Laboratory data

As measured, Rh (Fm-3m, fcc, 293 K) is found to have a resistivity of 4.6 μΩ cm.
Ce (α, 24 K) was studied experimentally, and its resistivity equals 3 μΩ cm.
As measured, Au0.9112Pd0.0888 (solid solution) is found to have a resistivity of 5.41 μΩ cm.
Cd (P63/mmc, hcp, 298 K) was studied experimentally, and its resistivity equals 6.67 μΩ cm.
Ni (Fm-3m, A1 (fcc), 273 K) was studied experimentally, and its resistivity equals 6.14 μΩ cm.
As measured, Mn (α, 293 K) is found to have a resistivity of 143 μΩ cm.
As measured, Ti (bulk) is found to have a resistivity of 48 μΩ cm.
As measured, Na1.5Co2O4 (ceramic, out-of-plane of partly textured ceramic, 95.5% dense, 298 K) is found to have a resistivity of 6110 μΩ cm.
Na (DC) was studied experimentally, and its resistivity equals 4.2 μΩ cm.
As measured, Dy (polycrystal, residual resistivity subtracted, 200 K) is found to have a resistivity of 81 μΩ cm.
As measured, Mo (average value for heating conductor, 973 K) is found to have a resistivity of 23 μΩ cm.
Bi (α, 523 K) was studied experimentally, and its resistivity equals 260 μΩ cm.